Measured properties

By experiment, one obtains for InP (at 193.7 nm) an extinction coefficient of 2. Measurements on Cu (film, at 550 nm, indicative, varies with preparation) yield an extinction coefficient of 2.9. Measurements on Au (film, at 1000 nm, 298 K) yield an extinction coefficient of 6. Measurements on TiO2 (film, at 600 nm, evaporated layer) yield an extinction coefficient of 0.03. By experiment, one obtains for CdS (film, at 400 nm) an extinction coefficient of 0.54. By experiment, one obtains for CoSi2 (Fm-3m, at 1240 nm, fluorite) an extinction coefficient of 4.3. By experiment, one obtains for Eu (at 488 nm) an extinction coefficient of 2.5. Measurements on Au (at 10000 nm) yield an extinction coefficient of 53. Measurements on Rh (at 589 nm) yield an extinction coefficient of 4.7. By experiment, one obtains for Pb (at 11000 nm, 293 K) an extinction coefficient of 39. By experiment, one obtains for Al (at 600 nm, 298 K) an extinction coefficient of 6.9. By experiment, one obtains for PbS (at 88.56 nm) an extinction coefficient of 0.67. Measurements on Hf (at 633 nm, along c) yield an extinction coefficient of 2.6. By experiment, one obtains for Al (at 600 nm, 298 K) an extinction coefficient of 7.3. Measurements on SiO (amorphous, at 488 nm, 298 K) yield an extinction coefficient of 0.05. Measurements on PbTe (at 16.53 nm) yield an extinction coefficient of 0.064.